In the laboratory, Cr (at 200 nm, polished metal) shows a reflectance of 36 %.
In the laboratory, Cu (at 193 nm) shows a reflectance of 34 %.
In the laboratory, Cu (at 4000 nm) shows a reflectance of 99 %.
In the laboratory, BaCO3 (at 22000 nm, witherite, natural crystal, along c) shows a reflectance of 2.1 %.
According to lab measurements, Ba (at 400 nm, smooth surface, 298 K) has a reflectance of 38 %.
In the laboratory, Ag2Te (at 546 nm, hessite, monoclinic) shows a reflectance of 37.5 %.
According to lab measurements, UO2 (at 1000 nm, uraninite, natural mineral, mean value, in air) has a reflectance of 14.4 %.
According to lab measurements, PtS (at 600 nm, cooperite) has a reflectance of 37 %.
According to lab measurements, Bi4S3 (R-3m, at 400 nm, ikunolite, R1, polished section, natural mineral with some Se) has a reflectance of 46.6 %.
According to lab measurements, Ta (at 650 nm, polished surface, 293 K) has a reflectance of 50 %.
In the laboratory, CoAsS (at 546 nm, cobaltite) shows a reflectance of 50.5 %.
According to lab measurements, Rh (film, at 1500 nm, fresh vacuum-deposited surface) has a reflectance of 88.2 %.
In the laboratory, NiFe2O4 (trevorite, rounded value) shows a reflectance of 21 %.
In the laboratory, Cu3AsS4 (at 700 nm, enargite, minimum) shows a reflectance of 29 %.
In the laboratory, FeSb2S4 (berthierite, white light, natural mineral, mean value) shows a reflectance of 35 %.
According to lab measurements, Ru (at 404 nm, electropolished) has a reflectance of 72 %.
In the laboratory, Co (at 500 nm) shows a reflectance of 65 %.
According to lab measurements, Os (polycrystal, at 1240 nm) has a reflectance of 71.2 %.
According to lab measurements, Na (at 589 nm, derived from measured n and k) has a reflectance of 97 %.
In the laboratory, Sb (at 9000 nm, polished, near-normal incidence) shows a reflectance of 72 %.
In the laboratory, Cu (at 400 nm, native copper, mean, unpolarised) shows a reflectance of 46.2 %.
In the laboratory, Au (gold, white-light average, not a single wavelength) shows a reflectance of 72 %.
According to lab measurements, AgBi3S5 (C2/m, at 640 nm, pavonite, R1, lower of two polarised values) has a reflectance of 42 %.
In the laboratory, FeAs2 (loellingite) shows a reflectance of 55 %.